Experimental results

MnAs (β, MnP type) by measurement -> unit cell a = 5.724 Å, c = 6.367 Å
Er2Co13Mn4 by measurement -> unit cell a = 8.365 Å, c = 8.235 Å
N (P63/mmc, β, solid nitrogen, below -210.00 C) by measurement -> unit cell a = 4.05 Å, c = 6.604 Å
DyBa2Cu3O7 (orthorhombic 1-2-3) by measurement -> unit cell a = 3.828 Å, b = 3.889 Å, c = 11.668 Å
As (ε, black P type, high-temperature phase, above 448 C) by measurement -> unit cell a = 3.62 Å, b = 10.85 Å, c = 4.48 Å
TbP (Fm-3m, NaCl type) by measurement -> unit cell a = 5.688 Å
NaWO3 (cP5) by measurement -> unit cell a = 3.86 Å
Nd4(GeS4)3 (rhombohedral, hexagonal axes) by measurement -> unit cell a = 19.24 Å, c = 7.98 Å
K (bcc, 0 K) by measurement -> unit cell a = 5.225 Å
Sr0.98AlEu0.02Si4N7 (α, orthorhombic) by measurement -> unit cell b = 21.315 Å
Co (Fm-3m, fcc, high-temperature phase, stable above 417 C) by measurement -> unit cell a = 3.545 Å
MnTiO3 (R-3, ilmenite) by measurement -> unit cell c = 14.333 Å